TlGaSe2's band gap is approximately 1.93 eV.

How wide is the band gap in Se (hexagonal)? It's 1.8 eV.